[experimental] Ar (cubic): heat of fusion = 1.17 kJ/mol
[experimental] K2SO4 (P63mc, hexagonal): heat of fusion = 34.39 kJ/mol
[experimental] Mg2Si: heat of fusion = 85.8 kJ/mol
[experimental] Al(NO3)3(H2O)9 (incongruent melting): heat of fusion = 66.2 kJ/mol
[experimental] NaNO3: heat of fusion = 15.6 kJ/mol
[experimental] Na3Sb (P63/mmc, D0_18): heat of fusion = 77 kJ/mol
[experimental] CaMgSi2O6: heat of fusion = 128.3 kJ/mol
[experimental] CO2 (solid): heat of fusion = 7.95 kJ/mol